- Ag5Pb14Sb21S48 (fizélyite, monoclinic, alternative axis setting): unit cell (experimental) a = 13.21 Å, b = 19.27 Å, c = 8.68 Å
- CoNiGeO4 (Fd-3m, spinel): unit cell (experimental) a = 8.268 Å